Measured properties

[measured] CoBr2 (298 K): density = 4.91 g/cm³
[measured] VP2: density = 4.557 g/cm³
[measured] Lu3Fe5O12 (Ia-3d, garnet): density = 7.14 g/cm³
[measured] Ir3Si5 (P21/c, monoclinic): density = 10.17 g/cm³
[measured] Sm (one allotrope, not named, 293 K): density = 7.54 g/cm³
[measured] Xe2F11AuF6 (Pnma, X-ray density from cell): density = 4.24 g/cm³
[measured] AgI (β (iodargyrite)): density = 5.69 g/cm³
[measured] PbCrO4: density = 6.1 g/cm³
[measured] H2 (hcp, 4 K): density = 0.088 g/cm³
[measured] Be (metal fibre): density = 1.83 g/cm³
[measured] CaSeO4(H2O)2: density = 2.7 g/cm³
[measured] Mg2SiO4 (wadsleyite (beta), anhydrous): density = 3.474 g/cm³
[measured] KPtCl3(NH3)(H2O) (Cmc21): density = 3.181 g/cm³
[measured] Gd2O3 (cubic): density = 7.63 g/cm³
[measured] FePO4(H2O)2: density = 2.7 g/cm³
[measured] P (white, cubic): density = 1.823 g/cm³
[measured] Cu3(AsO4)2 (P21/c, synthetic monoclinic P21/c, X-ray density from cell): density = 5.032 g/cm³
[measured] (NH4)2HPO4 (298 K): density = 1.6 g/cm³
[measured] Ta2C (hexagonal): density = 15 g/cm³
[measured] FeF2 (P42/mnm, rutile): density = 4.28 g/cm³
[measured] SmF3 (Pnma, YF3 type, phase obtained by shock compression): density = 6.64 g/cm³
[measured] AlI3 (288 to 298 K): density = 3.98 g/cm³
[measured] TiC (ceramic): density = 5 g/cm³
[measured] LiCl: density = 2.07 g/cm³